Experimental results

formula	Pockels coefficient (measured) [pm/V]
Ba2NaNb5O15 (point group mm2, r51, unclamped)	90
Ba2NaNb5O15 (at 633 nm, r51, clamped)	88
Ba2NaNb5O15 (at 632.8 nm, r33, unclamped)	56
ZnSe (at 546 nm, cubic -43m, r41, unclamped (low frequency))	2
GaP (F-43m, at 632.8 nm, zincblende, r41, clamped)	-0.97
BaTiO3 (at 633 nm, tetragonal, r13, clamped, 296 K)	10
NH4H2PO4 (r41, unclamped, 298 K)	24
ZnSe (at 10600 nm, r14, from measured n^3 r14 with n = 2.42)	1.8
LiNbO3 (at 500 nm, r13 = r23)	9
SiC (F-43m, film, at 633 nm, 3C, r41, n-type, free-standing film)	2.7
LiNbO3 (at 633 nm, r22 (r222), unclamped, 1.7 mol% In-doped congruent, 298 K)	4.6
Ba2NaNb5O15 (effective r_c = (n3/n1)^3 r33 - r13, unclamped)	36
NH4H2PO4 (r41, unclamped, 546-633 nm)	24
BaTiO3 (P4mm, at 670 nm, tetragonal perovskite, r51, clamped)	820
ZnS (at 630 nm, hexagonal (6mm), r13, clamped, magnitude, sign opposite to r33)	0.92
GaP (at 3390 nm, r41, clamped)	-0.97
GaAs (F-43m, zincblende, r41)	1.6
CuI (at 550 nm, cubic (-43m), r41)	-5
K3Li2Nb5O15 (at 632.8 nm, tungsten bronze, r33; Nb-rich crystal, 55.0 mol% Nb2O5)	35
Ba2NaNb5O15 (at 633 nm, r42, clamped)	75
LiTaO3 (point group 3m, r13, clamped)	7.9
KNbO3 (at 633 nm, r33, low frequency, unclamped)	64
LiTaO3 (point group 3m, r51, clamped)	20
KH2PO4 (at 546 nm, r63, clamped)	9.5